Measurements on SiO2 (α-quartz, 298 K) yield a static permittivity of 4.5.

By experiment, one obtains for Si3N4 (amorphous, film, approximate, nominal SiN) a static permittivity of 7.

Measurements on Ag3SbS3 (pyrargyrite, constant stress, in the basal plane) yield a static permittivity of 21.7.

Measurements on Pb0.5Ca0.5Zr0.95Ti0.05O3 (ceramic, microwave frequency) yield a static permittivity of 72.

By experiment, one obtains for Na0.5Bi4.5Ti4O15 (ceramic, bismuth layer-structured, m=4, 298 K) a static permittivity of 140.

Measurements on GaP (300 K) yield a static permittivity of 11.1.

By experiment, one obtains for K0.5Na0.5NbO3 (film, at 10 or 100 kHz) a static permittivity of 234.7.

Measurements on Pb0.5Ca0.5Fe0.5Ta0.5O3 (ceramic, microwave frequency) yield a static permittivity of 84.

By experiment, one obtains for SrTiO3 (amorphous, film, approximate) a static permittivity of 20.

Measurements on SiO2 (amorphous, film, thermally grown, approximate) yield a static permittivity of 3.9.

Measurements on Ni(NH4)2(SO4)2(H2O)6 (first principal value, monoclinic crystal) yield a static permittivity of 6.76.

By experiment, one obtains for BN (polycrystal, cubic, hot-pressed compact of crystallites, 298 K) a static permittivity of 7.1.

By experiment, one obtains for PbMoO4 (wulfenite, mineral, radio to microwave frequency, along a) a static permittivity of 30.

Measurements on PbTiO3 (film, perovskite, polycrystalline, sputtered on sapphire at 580 °C, 298 K) yield a static permittivity of 370.

Measurements on GaSb (cubic, 298 K) yield a static permittivity of 15.69.

Measurements on SiO2 (amorphous, film, plasma CVD film) yield a static permittivity of 4.6.